compound	bulk modulus (measured) [GPa]
CaAl2Si2O8 (anorthite, adiabatic)	91.2
Mn3Al2Si3O12 (spessartine)	174.2